Experiment gives Pr (P63/mmc, hexagonal (A3)) a heat capacity of 26.7 J/(mol K).
Experiments find that HgS (F-43m, sphalerite, 300 K) has a heat capacity of 48.8 J/(mol K).
Experiment gives CeVO3 (298 K) a heat capacity of 108.6 J/(mol K).
Experiments find that PbO (yellow, 298 K) has a heat capacity of 45.86 J/(mol K).
Experiments find that Cs2Se (298.15 K) has a heat capacity of 76 J/(mol K).
Experiment gives CaCO3 (R-3c, calcite, 294 K) a heat capacity of 81.5 J/(mol K).
Experiment gives Pr (298.15 K) a heat capacity of 26.99 J/(mol K).
Experiment gives LiCl(H2O) (tetragonal, 298 K) a heat capacity of 97.9 J/(mol K).
Experiments find that Ti (mean over the range, 273 to 373 K) has a heat capacity of 24.9 J/(mol K).
Experiment gives GeO2 (amorphous, 293 K) a heat capacity of 52 J/(mol K).
Experiments find that Te has a heat capacity of 25.29 J/(mol K).
Experiments find that MgBr2 (298.15 K) has a heat capacity of 73.16 J/(mol K).
Experiment gives Mg (hcp, 293 K) a heat capacity of 24.9 J/(mol K).
Experiments find that Al2SiO5 (sillimanite, 298.15 K) has a heat capacity of 124.53 J/(mol K).
Experiments find that Pt (fcc, 293 K) has a heat capacity of 25.9 J/(mol K).
Experiments find that P (red, 298.15 K) has a heat capacity of 21.19 J/(mol K).
Experiment gives LiF (at 273 or 293 K) a heat capacity of 42 J/(mol K).
Experiment gives Si (298 K) a heat capacity of 19.8 J/(mol K).
Experiments find that TiO2 (I41/amd, anatase, 298 K) has a heat capacity of 55.48 J/(mol K).
Experiment gives Au (Fm-3m, fcc) a heat capacity of 25.31 J/(mol K).
Experiments find that LaBr3 (298 K) has a heat capacity of 99.56 J/(mol K).
Experiment gives Sn (293 K) a heat capacity of 27 J/(mol K).
Experiment gives Cu (electrical copper) a heat capacity of 24.5 J/(mol K).
Experiment gives Cr2N (298.15 K) a heat capacity of 66.03 J/(mol K).